When NaCl is measured, the linear thermal expansion coefficient is 39 10⁻⁶/K.
Researchers measured YAlO3 (perovskite, along c) and found that its linear thermal expansion coefficient is 8.3 10⁻⁶/K.
When KH2AsO4 (along c, 223 to 323 K) is measured, the linear thermal expansion coefficient is 47 10⁻⁶/K.
When U (α, along c) is measured, the linear thermal expansion coefficient is 21 10⁻⁶/K.
When La0.6Sr0.2Co0.2Fe0.8O3 (perovskite, A-site deficient, oxygen content 3-δ, 973 K) is measured, the linear thermal expansion coefficient is 14 10⁻⁶/K.
When Zn (P63/mmc, hcp, along c, 293 to 373 K) is measured, the linear thermal expansion coefficient is 61 10⁻⁶/K.
When Al6Si2O13 (ceramic, mullite) is measured, the linear thermal expansion coefficient is 4.4 10⁻⁶/K.
Researchers measured Ba(PO3)2 (amorphous, melt-quenched glass, nominal batch composition, 323 to 393 K) and found that its linear thermal expansion coefficient is 14 10⁻⁶/K.
Researchers measured Ti3SiC2 (hexagonal, anisotropy neglected) and found that its linear thermal expansion coefficient is 9.1 10⁻⁶/K.
When Nb is measured, the linear thermal expansion coefficient is 7.1 10⁻⁶/K.
Researchers measured USi2 (293 to 1173 K) and found that its linear thermal expansion coefficient is 17 10⁻⁶/K.
When Al2TiO5 (along c, 298 to 873 K) is measured, the linear thermal expansion coefficient is -2.6 10⁻⁶/K.
When CsBr is measured, the linear thermal expansion coefficient is 48 10⁻⁶/K.
When BN (hexagonal, CVD, along a, 293 K) is measured, the linear thermal expansion coefficient is -2.9 10⁻⁶/K.
Researchers measured Cr (Im-3m, bcc, 293 K) and found that its linear thermal expansion coefficient is 6.2 10⁻⁶/K.
When Al(OH)3 (along perpendicular to layer) is measured, the linear thermal expansion coefficient is 15 10⁻⁶/K.
When Nb (bcc) is measured, the linear thermal expansion coefficient is 7.1 10⁻⁶/K.
Researchers measured CaCO3 (aragonite, along c, 273 to 373 K) and found that its linear thermal expansion coefficient is 33 10⁻⁶/K.
When Ga (average) is measured, the linear thermal expansion coefficient is 18 10⁻⁶/K.
When ZrH2 (tetragonal, along c, 298 K) is measured, the linear thermal expansion coefficient is 31 10⁻⁶/K.
When (ZrO2)0.92(Y2O3)0.08 (298 to 1273 K) is measured, the linear thermal expansion coefficient is 10 10⁻⁶/K.
When TiO2 (P42/mnm, rutile, 273 to 873 K) is measured, the linear thermal expansion coefficient is 7.5 10⁻⁶/K.
When La (150 K) is measured, the linear thermal expansion coefficient is 3.8 10⁻⁶/K.
When La3Ga5SiO14 (langasite, along a) is measured, the linear thermal expansion coefficient is 5.6 10⁻⁶/K.
Researchers measured U and found that its linear thermal expansion coefficient is 17 10⁻⁶/K.
When SiC (hexagonal, whisker) is measured, the linear thermal expansion coefficient is 4 10⁻⁶/K.
When Se (gray, in the basal plane, 300 K) is measured, the linear thermal expansion coefficient is 74 10⁻⁶/K.
When Al6Si2O13 (mullite, along a) is measured, the linear thermal expansion coefficient is 4.5 10⁻⁶/K.
When Ge (Fd-3m, diamond, 200 K) is measured, the linear thermal expansion coefficient is 5 10⁻⁶/K.
Researchers measured C (Fd-3m, diamond, 298 K) and found that its linear thermal expansion coefficient is 0.89 10⁻⁶/K.
When LaPO4 is measured, the linear thermal expansion coefficient is 10 10⁻⁶/K.
Researchers measured Y2O3 (Ia-3, bixbyite, 300 K) and found that its linear thermal expansion coefficient is 7.5 10⁻⁶/K.